- Mg2SiO4 (Pnma, olivine): pressure derivative of the bulk modulus (experimental) 4.2
- CsI: pressure derivative of the bulk modulus (experimental) 6.1
- LiCoO2 (third-order Birch-Murnaghan fit): pressure derivative of the bulk modulus (experimental) 4.13
- MgH2 (distorted CaF2 type): pressure derivative of the bulk modulus (experimental) 3.5
- AlN (P63mc, wurtzite): pressure derivative of the bulk modulus (experimental) 5.7
- Au: pressure derivative of the bulk modulus (experimental) 6.29
- Ag0.82La3SnS7 (hexagonal): pressure derivative of the bulk modulus (experimental) 4.02
- BN (hexagonal, isothermal, 298 K): pressure derivative of the bulk modulus (experimental) 15
- Xe (hcp): pressure derivative of the bulk modulus (experimental) 4.9
- CuFeO2 (powder, delafossite, 3rd-order Birch-Murnaghan fit): pressure derivative of the bulk modulus (experimental) 2.6
- Mg3Si4O10(OH)2 (talc): pressure derivative of the bulk modulus (experimental) 12.1
- TaC (isothermal, 298 K): pressure derivative of the bulk modulus (experimental) 3.3